In the laboratory, TaSi2 (P6222, at 1549.8 nm, C40, along c) shows a refractive index of 2.4.
In the laboratory, NaEuF4 (P-6, hexagonal, in the basal plane) shows a refractive index of 1.5.
In the laboratory, KI (at 426 nm, Tl-doped scintillator) shows a refractive index of 1.7.
In the laboratory, K2Mg(SO4)2(H2O)6 (at 589 nm, monoclinic, middle principal value) shows a refractive index of 1.5.
According to lab measurements, Si (Fd-3m, at 620 nm, diamond cubic) has a refractive index of 3.9.
In the laboratory, NaCaB5O9(H2O)8 (at 589 nm, ulexite, middle principal value) shows a refractive index of 1.5.
In the laboratory, Ag3AsS3 (at 690 nm, in the basal plane, 293 K) shows a refractive index of 3.
In the laboratory, Al2Si4O10(OH)2 (at 589 nm, pyrophyllite, single value for birefringent mineral) shows a refractive index of 1.6.
According to lab measurements, BaTiO3 (average, nominally visible light, 298 K) has a refractive index of 2.4.
According to lab measurements, Ba2Al4Si6O20(H2O)8 (P21212, at 589 nm, edingtonite, least principal value) has a refractive index of 1.5.
In the laboratory, MgF2 (polycrystal, at 3000 nm, Irtran 1) shows a refractive index of 1.4.
According to lab measurements, KNaFeSi4O10 (P-1, at 589 nm, fenaksite, natural sample, middle principal value) has a refractive index of 1.6.